Ba0.89Sr0.033La0.077Mn0.11Ti0.89O3 by measurement -> Curie temperature 193 K